MgO (at 6000 nm) was studied experimentally, and its refractive index equals 1.59.

Ca2MgSi2O7 (P-421m, at 589 nm, åkermanite, in the basal plane) was studied experimentally, and its refractive index equals 1.63.

As measured, H2O (at 589.3 nm, ice, relative to vacuum, in the basal plane, 270 K) is found to have a refractive index of 1.309.

SiO2 (amorphous, film, at 500 nm, evaporated) was studied experimentally, and its refractive index equals 1.46.

As measured, Co(NH3)4(NO2)2NO3 (trans isomer, greatest principal value) is found to have a refractive index of 1.84.

LiNbO3 (approximate, along c) was studied experimentally, and its refractive index equals 2.16.

As measured, BaSO4 (pigment) is found to have a refractive index of 1.64.

Si (at 3000 nm, low resistivity p- or n-type) was studied experimentally, and its refractive index equals 3.4324.

NaBe4SbO7 (P63mc, at 687 nm, swedenborgite, along c) was studied experimentally, and its refractive index equals 1.7658.

As measured, Na (at 2250 nm, bulk, measured behind NaCl) is found to have a refractive index of 0.41.

Mg2Al2SiO5(OH)4 (P6, at 589 nm, amesite, natural twinned crystal, strain biaxiality, middle principal value) was studied experimentally, and its refractive index equals 1.6.

As measured, AlAs (at the band-gap energy) is found to have a refractive index of 3.2.

Mg2CO3(OH)2(H2O)3 (at 589 nm, artinite, least principal value) was studied experimentally, and its refractive index equals 1.488.

Na2CO3(H2O)7 (Pbca, at 589 nm, least principal value) was studied experimentally, and its refractive index equals 1.422.

As measured, Si (crystalline) is found to have a refractive index of 3.4.

NaMg3Al6(BO3)3Si6O18(OH)4 (R3m, at 589 nm, dravite, in the basal plane) was studied experimentally, and its refractive index equals 1.65.